Laboratory data

When Na (Im-3m, bcc, adiabatic, 300 K) is measured, the elastic constant C11 is 7.4 GPa.

When LiF (adiabatic) is measured, the elastic constant C11 is 117.7 GPa.

When Se (trigonal, 298 K) is measured, the elastic constant C11 is 18.6 GPa.

When BaF2 (adiabatic, 300 K) is measured, the elastic constant C11 is 89.1 GPa.

Researchers measured Cd0.52Zn0.48Te (F-43m, zincblende) and found that its elastic constant C11 is 61.7 GPa.

When CaF2 (Fm-3m, fluorite) is measured, the elastic constant C11 is 164 GPa.

When CuZn (adiabatic, 298 K) is measured, the elastic constant C11 is 129 GPa.

Researchers measured AgBr (cubic, 298 K) and found that its elastic constant C11 is 56.3 GPa.

Researchers measured SnTe (298 K) and found that its elastic constant C11 is 112.5 GPa.

Researchers measured SrMoO4 (tetragonal, 298 K) and found that its elastic constant C11 is 119 GPa.

When Cu0.518Zn0.482 (β, adiabatic, 298 K) is measured, the elastic constant C11 is 127.9 GPa.

When CdS (hexagonal) is measured, the elastic constant C11 is 85.6 GPa.